With an energy gap of 1.52 eV, CuHgSCl is a semiconductor. E_g(SnBi₂S₄) = 0.54 eV.